Reported measurements

In the laboratory, VO2 (P42/mnm, rutile type) shows a unit cell of a = 4.55 Å, c = 2.87 Å.